Reported measurements

[experimental] Be (polycrystal, structural-grade, hot pressed): Young's modulus = 290 GPa